formula, source, resistivity [μΩ cm]
"CrO2 (P42/mnm, rutile, approximate)", measured, 200
"Au (Fm-3m, fcc, 273 K)", measured, 2
"Cd (printed as conductivity, 273 K)", measured, 6.67
Al (600 K), measured, 6.13
"Rh (residual resistivity subtracted, 295 K)", measured, 4.78
"Na (bcc, 77 K)", measured, 0.8
"Al (99.99% pure, 293 K)", measured, 2.6548
"Ni3Mn (ordered fcc, atomically ordered, before neutron irradiation)", measured, 30
"Ni (pure, 368.05 K)", measured, 11.1
"VC (Fm-3m, B1)", measured, 60
"TiC (ceramic, 1873 K)", measured, 180
"Zn (hexagonal, along c, 298 K)", measured, 6.1